Measured properties

Cs2Au2Cl6 (I4/mmm, tetragonal, to cubic Pm3m, Au(II) single-valence state, He pressure medium) by measurement -> transition pressure 12 GPa
Ge2Sb2Te5 (trigonal, to orthorhombic GeS type, on compression, 298 K) by measurement -> transition pressure 17 GPa
Bi (α, first high-pressure transformation, volume decrease, 298 K) by measurement -> transition pressure 2.51 GPa
Bi (I, to Bi II, centre of hysteresis, 298 K) by measurement -> transition pressure 2.55 GPa
AlP (ZnS type, to NaCl or NiAs type (coordination 4 to 6)) by measurement -> transition pressure 9.5 GPa
GaAs (F-43m, film, zincblende, to opaque high-pressure beta phase, on increasing pressure, 298 K) by measurement -> transition pressure 17.3 GPa
Sr (Fm-3m, fcc, to bcc) by measurement -> transition pressure 3.6 GPa
Ba (host-guest structure similar to Sr-V, to hcp) by measurement -> transition pressure 48 GPa
Ce (γ, to α phase, average of forward and reverse) by measurement -> transition pressure 0.67 GPa
Pr (hc stacking, to c (cubic close-packed)) by measurement -> transition pressure 4 GPa
CdTe (ZnS type, to NaCl or NiAs type (coordination 4 to 6)) by measurement -> transition pressure 3.4 GPa
Ho2O3 (B-type monoclinic, to A-type hexagonal) by measurement -> transition pressure 14.8 GPa
Nd (Fm-3m, cF4-Cu type, to hR24-Pr type, 298 K) by measurement -> transition pressure 17 GPa
LiVO3 (third high-pressure chain phase, to phase without chain structure, approximate, sluggish with broad two-phase region) by measurement -> transition pressure 6.5 GPa
H2O (ice III, to ice V, at triple point with liquid, 256.15 K) by measurement -> transition pressure 0.353 GPa
AlN (P63mc, wurtzite, to rocksalt, 300 K) by measurement -> transition pressure 22.9 GPa
GaN (P63mc, powder, wurtzite, to rocksalt) by measurement -> transition pressure 37 GPa
Co2SiO4 (olivine, to spinel (first formed), approximate, 1273 K) by measurement -> transition pressure 7 GPa
Y (R-3m, hR3-Sm type, to dhcp hP4-La type, 298 K) by measurement -> transition pressure 25 GPa
HgBr2 (between modifications III and IV, 273 K) by measurement -> transition pressure 3.8442 GPa
As2O3 (claudetite II, doubled cell, second-order, to sixfold unit cell, He medium) by measurement -> transition pressure 6 GPa
Ho2O3 (Ia-3, cubic C-type, to monoclinic B-type, on compression) by measurement -> transition pressure 8.9 GPa
CuInP2S6 (monoclinic, to trigonal phase, 298 K) by measurement -> transition pressure 4 GPa
GaAs (F-43m, zincblende, to GaAs-II (Cmcm), thermodynamic transition from increase and decrease, 300 K) by measurement -> transition pressure 12 GPa